Experimental results

Experiment gives Nd2FeB3 a saturation moment per atom of 0.467 μB.
Experiment gives Ni55Mn25Ga20 (martensite, at 9 T, nominal composition, 10 K) a saturation moment per atom of 0.61 μB.
Experiment gives La(Fe0.73Al0.27)13 (4.2 K) a saturation moment per atom of 1.08 μB.
Experiments find that LiNi0.5Mn1.5O4 (spinel, 4.2 K) has a saturation moment per atom of 0.469 μB.
Experiment gives SmNi4B a saturation moment per atom of 0.0533 μB.
Experiments find that Cd0.9In0.1V0.1Cr1.9S4 (Fd-3m, spinel) has a saturation moment per atom of 0.696 μB.
Experiment gives Ho a saturation moment per atom of 10.34 μB.
Experiments find that Fe2.5Cr0.5Al0.5Si0.5 (spontaneous magnetisation, 10 K) has a saturation moment per atom of 0.775 μB.
Experiments find that Ho has a saturation moment per atom of 9.7 μB.
Experiments find that Y2Co17 (R-3m, Th2Zn17 type) has a saturation moment per atom of 1.42 μB.
Experiments find that MnNiSi0.2Ge0.8 (at 21.6 kOe, 4.2 K) has a saturation moment per atom of 0.893 μB.
Experiments find that Ti0.93Co0.07O2 (film, dilute magnetic oxide film, printed per 3d dopant ion) has a saturation moment per atom of 0.007 μB.
Experiments find that Ni2MnGa (Fm-3m, L2_1 Heusler) has a saturation moment per atom of 1.05 μB.
Experiment gives EuS a saturation moment per atom of 3.42 μB.
Experiments find that Ni0.465Cu0.535 (average moment per Ni atom) has a saturation moment per atom of 0.0316 μB.
Experiments find that Gd (P63/mmc, hcp, 0 K) has a saturation moment per atom of 7.63 μB.
Experiment gives Cu2MnAl (printed as average moment per Mn atom) a saturation moment per atom of 1.02 μB.
Experiments find that Gd3Rh2 (polycrystal, at 60 kOe, 1.5 K) has a saturation moment per atom of 4.11 μB.
Experiments find that ThCu3Mn4O12 has a saturation moment per atom of 0.45 μB.
Experiment gives Ni (0 K) a saturation moment per atom of 0.606 μB.
Experiments find that NiFeInO4 (spinel) has a saturation moment per atom of 0.357 μB.
Experiments find that CeCo4B (P6/mmm, CeCo4B type, 4.2 K) has a saturation moment per atom of 0.183 μB.
Experiment gives EuS (fcc) a saturation moment per atom of 3.5 μB.
Experiment gives Pr2Fe14B (near 0 K) a saturation moment per atom of 2.21 μB.